compound, source, formation enthalpy [kJ/mol]
CsH (fcc), experimental, -54
"InI (orthorhombic, 298 K)", experimental, -116
NiS (γ), experimental, -78
"Ca3(PO4)2 (beta, 298.15 K)", experimental, -4120
Ag9GaS6 (298 K), experimental, -394
"Al2O3(H2O)3 (gibbsite (bayerite), 298.15 K)", experimental, -2590
Cu2As4Se7 (298 K), experimental, -208
CuMg2 (298 K), experimental, -29
SbI3 (298 K), experimental, -96
"NaNO3 (R-3c, 298 K)", experimental, -468
AgZn (298 K), experimental, -14
"BeO (bromellite, 298 K)", experimental, -599
"Fe0.947O (wüstite, in equilibrium with iron, 298 K)", experimental, -267
NaVO3 (298 K), experimental, -1150
"ZrC (Fm-3m, cubic, NaCl-type)", experimental, -202
"NaF (Fm-3m, NaCl type)", experimental, -575
"Ca2Al2SiO7(H2O)8 (AFm, 298 K)", experimental, -6360
CrN (298 K), experimental, -121
Li3N (298 K), experimental, -165
"P4O6 (relative to white phosphorus, 298 K)", experimental, -1640
FeO, experimental, -268
"CaSiO3 (β, 298 K)", experimental, -1570
"SrSO4 (celestine, 298 K)", experimental, -1440
SrCl2(H2O)1 (298 K), experimental, -1140
"PbTe (Fm-3m, B1, 298 K)", experimental, -73
"FeI2 (P-3m1, C6, 298 K)", experimental, -105
HfC (298 K), experimental, -227
"CaCO3 (aragonite, 298.15 K)", experimental, -1210
"Fe7Si8O22(OH)2 (grunerite, 298 K)", experimental, -9610
PbCl2 (PbCl2 structure), experimental, -360
CsCl (298 K), experimental, -433
Na2ZrCl6 (298 K), experimental, -1840